## CdSe (saturated Se pressure, for Cd, 873 to 1173 K)
Measured results
activation energy of diffusion: 2.18 eV

## Si (self-diffusion, for Si)
Measured results
activation energy of diffusion: 4.7 eV

## Hf (P63/mmc, α (hcp), for Hf, along c)
Measured results
activation energy of diffusion: 3.84 eV

## NaBr (for Br, 723 to 963 K)
Measured results
activation energy of diffusion: 2.02 eV

## Ag (mono-vacancy contribution, from analysis of several experimental data sets, for Ag)
Measured results
activation energy of diffusion: 1.82 eV

## CdTe (for Au)
Measured results
activation energy of diffusion: 1.7 eV

## La0.8Sr0.2Ga0.8Mg0.2O2.8 (perovskite, tracer diffusion, for O)
Measured results
activation energy of diffusion: 0.63 eV

## Ti (solid solution, for C, 1373 to 1873 K)
Measured results
activation energy of diffusion: 0.86729 eV